Values from experiment

Fe(OH)2 (hexagonal, 298 K) by measurement -> density 3.4 g/cm³
SiC (α, wurtzite) by measurement -> density 3.21 g/cm³
Au3Cu2PbTe2 (bilibinskite, calculated from X-ray cell) by measurement -> density 14.27 g/cm³
Sr2(BN2)Br (trigonal, X-ray density) by measurement -> density 3.77 g/cm³
Hg5Ga2Se8 (cubic) by measurement -> density 7.3806 g/cm³
As (α (grey), hexagonal) by measurement -> density 5.73 g/cm³
KBa2InAs3 (orthorhombic, calculated from X-ray cell) by measurement -> density 4.897 g/cm³
RbHg2 (Imma, KHg2 type) by measurement -> density 8.06 g/cm³
BaAl2Si3O10(H2O)4 (P21212, edingtonite, orthorhombic, natural mineral, Böhlet Mine) by measurement -> density 2.78 g/cm³
As2S3 (amorphous) by measurement -> density 3.17 g/cm³
CaH2 (orthorhombic, 298 K) by measurement -> density 1.902 g/cm³
H2O (Fd-3m, ice Ic) by measurement -> density 0.93 g/cm³